## SiC (ceramic, substrate ceramic, 298 K)
Experimental results
thermal conductivity: 270 W/(m K)